Laboratory data

By experiment, one obtains for MoBe2 (P63/mmc, C14) a unit cell of a = 4.44 Å, c = 7.29 Å.
Measurements on Zn2Pb4(SiO4)(Si2O7)(SO4) (queitite) yield a unit cell of a = 11.362 Å, b = 5.266 Å, c = 12.655 Å.
By experiment, one obtains for HgTe (F-43m, sphalerite, 298 K) a unit cell of a = 6.429 Å.
By experiment, one obtains for Li2TiO3 (Fm-3m, NaCl type, cations randomly distributed) a unit cell of a = 4.14 Å.
Measurements on CuI (F-43m, zincblende) yield a unit cell of a = 6.06 Å.
Measurements on Na6PbO4 (I-43m) yield a unit cell of a = 11.91 Å.
Measurements on NbSi2 (P6222, CrSi2 type) yield a unit cell of a = 4.803 Å, c = 6.604 Å.
Measurements on N (hexagonal) yield a unit cell of a = 4.04 Å.
Measurements on LaNi3 (R-3m, powder, PuNi3 type) yield a unit cell of a = 5.083 Å, c = 25.09 Å.
By experiment, one obtains for Co3Mo (P63/mmc, DO19) a unit cell of a = 5.125 Å, c = 4.113 Å.
By experiment, one obtains for SmFeO3 (orthorhombic Pbnm) a unit cell of a = 5.393 Å, b = 5.595 Å, c = 7.714 Å.
Measurements on Tl2CoF4 (I4/mmm, K2NiF4 type) yield a unit cell of a = 4.114 Å, c = 14.05 Å.
By experiment, one obtains for Li (Fm-3m, fcc) a unit cell of a = 4.4 Å.
By experiment, one obtains for Ti2Ga (P63/mmc, B8_2 (Ni2In type)) a unit cell of a = 4.514 Å.
Measurements on Ba(Ca0.5Os0.5)O3 ((NH4)3FeF6 type) yield a unit cell of a = 8.362 Å.
Measurements on PuAl (bcc) yield a unit cell of a = 10.769 Å.
Measurements on Fe2(CO3)(OH)2 (powder, chukanovite) yield a unit cell of a = 12.5 Å, b = 9.5 Å, c = 3.2 Å.
By experiment, one obtains for Dy3NiGe2 (La3NiGe2 type) a unit cell of a = 11.272 Å, b = 4.207 Å, c = 11.218 Å.
Measurements on Al4Mn (P63/m, λ-Al4Mn) yield a unit cell of a = 28.4 Å, c = 12.4 Å.
By experiment, one obtains for Lu5Ni19B6 (P6/mmm, 298 K) a unit cell of c = 17.161 Å.
By experiment, one obtains for Ce2O3 (P321, trigonal, La2O3 type) a unit cell of a = 3.88 Å, c = 6.06 Å.
By experiment, one obtains for ZrB12 (fcc) a unit cell of a = 7.408 Å.
By experiment, one obtains for Sr6Al2Sb6 (orthorhombic) a unit cell of a = 20.41 Å, b = 6.9 Å, c = 13.501 Å.
By experiment, one obtains for Al3Si3N5O3 (β) a unit cell of a = 7.677 Å.